Laboratory data

| formula | Curie temperature [K], measured |
|---|---|
| NdPt2 (Fd-3m, MgCu2 type) | 6.7 |
| Mg1.65Fe0.7Ti0.65O4 (spinel, quenched from 1200 °C) | 170 |
| EuFe4As12 (Im-3, filled skutterudite) | 152 |
| Lu2V2O7 (Fd-3m, pyrochlore, nominal, oxygen content 7-x) | 80 |
| MnFe2O4 (Fd-3m, polycrystal, spinel, quenched from 1150 C, inversion 0.11-0.12) | 610 |
| CuFe2O4 (amorphous) | 720 |
| GdFe2 | 813 |
| UFe4P12 (Im-3, filled skutterudite) | 3.15 |